BiFeO3 (film, saturated polarisation, epitaxial on SrRuO3/SrTiO3 (001), along [001], 298 K) was studied experimentally, and its spontaneous polarisation equals 55 μC/cm².

As measured, Bi4Ti3O12 (ferroelectric monoclinic, approximate, component along c, along c) is found to have a spontaneous polarisation of 4 μC/cm².